Li2O (Fm-3m, antifluorite) by measurement -> melting point 1438 °C
OsO4 (monoclinic) by measurement -> melting point 40 °C
NaAlSiO4 (carnegieite) by measurement -> melting point 1512 °C
Al2O3 (α) by measurement -> melting point 2051 °C
K2WO4 by measurement -> melting point 919 °C
Cd(NO3)2(H2O)4 (orthorhombic) by measurement -> melting point 59.5 °C
SeS2 by measurement -> melting point 111 °C
W0.95Re0.05 by measurement -> melting point 3350 °C
KAlSi3O8 (potassium feldspar, monoclinic) by measurement -> melting point 1220 °C
PtF6 (rhombic) by measurement -> melting point 61.3 °C
PbMoO4 (tetragonal) by measurement -> melting point 1065 °C
La by measurement -> melting point 919 °C
ICl by measurement -> melting point 27.2 °C
Sr4OCl6 by measurement -> melting point 990 °C
TiCo3 (Pm-3m, ordered fcc CuAu3 type, incongruent, peritectic) by measurement -> melting point 1210 °C
NdN (Fm-3m, NaCl type) by measurement -> melting point 2560 °C